## Ta0.81Co2.19 (P63/mmc, MgNi2 type (C36), 27.0 at.% Ta, off-stoichiometric)
Experimental results
unit cell: a = 4.731 Å, c = 15.42 Å

## Na2Si2O5 (natrosilite)
Experimental results
unit cell: a = 12.307 Å, b = 4.849 Å, c = 8.124 Å

## CuTi2 (tetragonal)
Experimental results
unit cell: a = 2.946 Å, c = 10.786 Å

## KAlSi2O6 (cubic leucite, high-temperature phase, above 325 C)
Experimental results
unit cell: a = 13.4 Å

## La2O3 (hexagonal A-type)
Experimental results
unit cell: a = 3.938 Å, c = 6.128 Å

## CrMnAs (P4/nmm, Cu2Sb type)
Experimental results
unit cell: a = 3.88 Å, c = 6.28 Å

## MgS (fcc, 298 K)
Experimental results
unit cell: a = 5.203 Å

## ZnO (P63mc, film, wurtzite, Al-doped, on Al2O3, deposited at 400 C, 300 K)
Experimental results
unit cell: c = 5.19 Å

## RhFeAs (P-62m, Fe2P type)
Experimental results
unit cell: a = 6.323 Å, c = 3.618 Å

## Tb3Ni6Ga2 (Im-3m, Ce3Ni6Si2 type)
Experimental results
unit cell: a = 8.894 Å

## CsEuSiS4 (orthorhombic)
Experimental results
unit cell: a = 6.388 Å, b = 6.71 Å, c = 17.732 Å

## KNbO3 (orthorhombic, 298 K)
Experimental results
unit cell: c = 5.72 Å